Some typical values of the bandgap are 2.33 eV for Al0.44In0.56P and 6.3 eV for Sr3Al2O6.